Laboratory data

Measurements on CaF2 (at 589 nm, fluorspar) yield a refractive index of 1.434. Measurements on Al2SiO4F2 (at 589 nm, topaz, natural, blue and colorless, greatest principal value) yield a refractive index of 1.62. Measurements on CaBe2(PO4)2 (P21/c, at 589 nm, hurlbutite, middle principal value) yield a refractive index of 1.601. Measurements on FeSO4(H2O)7 (at 589 nm, melanterite, pure artificial, least principal value) yield a refractive index of 1.4713. By experiment, one obtains for Ca2ThSi8O20 (at 589 nm, ekanite, optically isotropic sample) a refractive index of 1.597. Measurements on (NH4)8Ce(SO4)6(H2O)5 (at 589 nm, greatest principal value) yield a refractive index of 1.57. Measurements on Cr2O3 (corundum) yield a refractive index of 2.55. By experiment, one obtains for NaH2PO3(H2O)2.5 (at 589 nm, monoclinic, least principal value) a refractive index of 1.419. Measurements on (ZrO2)0.88(Y2O3)0.12 (at 405 nm, cubic, 12 mol% Y2O3 stabilised) yield a refractive index of 2.22. By experiment, one obtains for Na2Mg(SO4)2(H2O)4 (blodite) a refractive index of 1.486. Measurements on NH4ClO4 (at 486 nm, orthorhombic, middle principal value) yield a refractive index of 1.4881. By experiment, one obtains for Al (at 632.8 nm) a refractive index of 1.63.